Laboratory data

| compound | standard entropy [cal/(mol K)], lab-measured |
|---|---|
| Ca2Al4Si8O24(H2O)7 (leonhardite, 298 K) | 220.4 |